Table 6. Gap of some solids
Material	Eg (eV)
UIr2Zn20	0
UPdSb	0
Hg3Te2UCl6	2.6
UPd2Ga	0